Laboratory data

- Mg2Ca (second-phase crystals in Mg alloy, 573 K): Vickers hardness (experimental) 47 kgf/mm²
- W (polycrystal, 99.95% pure, sintered, swaged, annealed 1590 C): Vickers hardness (experimental) 360 kgf/mm²
- Mg24Y5 (second-phase crystals in Mg alloy, 423 K): Vickers hardness (experimental) 214 kgf/mm²
- Si3N4 (ceramic, hot-pressed sintered body): Vickers hardness (experimental) 1800 kgf/mm²
- NH4H2PO4 ((110) face): Vickers hardness (experimental) 73 kgf/mm²
- Pt0.928V0.072 (2 wt% solute, solution-treated and water-quenched): Vickers hardness (experimental) 159 kgf/mm²
- Mo2B5 (R-3m, Mo2B5 type): Vickers hardness (experimental) 2350 kgf/mm²
- WC: Vickers hardness (experimental) 1750 kgf/mm²
- Ta (polycrystal, recrystallised sheet, 99.95% pure): Vickers hardness (experimental) 90 kgf/mm²
- Bi2TeS (P-3m1, ingodite, 25 g load): Vickers hardness (experimental) 60 kgf/mm²
- Fe0.9194Rh0.0806 (411 K): Vickers hardness (experimental) 149 kgf/mm²
- Pt0.798Ir0.202 (annealed, 20 wt% Ir): Vickers hardness (experimental) 200 kgf/mm²